Laboratory data

composition & method & refractive index \\
\hline
CePO4 (at 589 nm, monazite) & experiment & 1.795 \\
Fe (film, at 431 nm, electrolytically deposited) & experiment & 2.05 \\
FeCr2O4 (Fd-3m, at 671 nm, chromite) & experiment & 2.1 \\
Na6Mg2(CO3)4(SO4) (at 589 nm, tychite, single listed index) & experiment & 1.508 \\